Measured properties

compound, source, Young's modulus [GPa]
ZrC (293 K), measured, 380
"U (polycrystal, α, hot rolled, 298 K)", measured, 203
Pb (523 K), measured, 15.3
"Al (fcc, 298 K)", measured, 68.9
Si (isotropic aggregate from single-crystal elastic data), measured, 162.9
"SiO2 (amorphous, fibre)", measured, 78
Rh (specimen of hardness 135 HB), measured, 380
Bi2Te2.7Se0.3 (polycrystal), measured, 44.46
"BN (ceramic, hexagonal, hot-pressed, anisotropic, parallel direction, 573 K)", measured, 60.6
"Ni (fcc, derived from single-crystal elastic constants, along [110])", measured, 233
"BaTiO3 (c domain, polarization up, along c)", measured, 135.3
Cu (oxygen-free high-conductivity), measured, 117
Al2O3, measured, 430
"Zn (polycrystal, textured rolled sheet, 0.28 mm thick, along transverse direction)", measured, 99.145
SiO2 (amorphous), measured, 66.3
Ti (isotropic), measured, 115.7